Laboratory data

Experiments find that RbH (Fm-3m, B1) has a density of 2.65 g/cm³.